Experimental results

According to lab measurements, Si3N4 has a thermal conductivity of 18.44 W/(m K).
According to lab measurements, CaSiO3 (polycrystal, wollastonite, mineral aggregate, average over orientations, 298 K) has a thermal conductivity of 4.03 W/(m K).
According to lab measurements, Fe (Armco iron, 99.92% pure, 1073.15 K) has a thermal conductivity of 29.075 W/(m K).
In the laboratory, Ni0.25Zn0.75Fe2O4 (100 K) shows a thermal conductivity of 3.2 W/(m K).
According to lab measurements, Ag (373 K) has a thermal conductivity of 412 W/(m K).
According to lab measurements, ThO2 (sample density 568.7 lbm/ft3, 400 K) has a thermal conductivity of 10.2 W/(m K).
According to lab measurements, SiC (F-43m, polycrystal, β, CVD (pyrolytic), 298 K) has a thermal conductivity of 67 W/(m K).
According to lab measurements, Cu0.686Zn0.314 (approximate value, 77 K) has a thermal conductivity of 48 W/(m K).